Laboratory data

Experiments find that PbSO4 (Pnma, at 589 nm, anglesite, greatest principal value) has a refractive index of 1.894.
Experiments find that Ca3Fe2Si3O12 (at 589 nm, andradite garnet (demantoid)) has a refractive index of 1.888.
Experiment gives Be2(OH)BO3 (at 589 nm, hambergite, mean refractive index) a refractive index of 1.59.
Experiment gives ZnS (at 514 nm, coarsely rounded value) a refractive index of 2.4.
Experiment gives InP (at 317.9 nm, 245 K) a refractive index of 3.0062.
Experiments find that BeAlSiO4(OH) (P21/c, at 589 nm, euclase, least principal value) has a refractive index of 1.651.
Experiments find that MgF2 (middle of the visible, about 550 nm) has a refractive index of 1.384.
Experiments find that Mg5Ca(CO3)(PO4)3(OH) (P-1, at 589 nm, heneuite, greatest principal value) has a refractive index of 1.63.
Experiments find that (NH4)2UO2Cl4(H2O)2 (at 589 nm, least principal value) has a refractive index of 1.57.
Experiments find that Rb2Co(SO4)2(H2O)6 (at 434 nm, middle principal value) has a refractive index of 1.5011.
Experiment gives Dy2O3 (Ia-3, at 589 nm, C) a refractive index of 1.974.
Experiment gives Fe5(OH)2(SO4)6(H2O)20 (at 589 nm, least principal value) a refractive index of 1.531.